Reported measurements

compound	unit cell (lab-measured)
Co (Fm-3m, γ, fcc, high-temperature phase)	a = 3.54 Å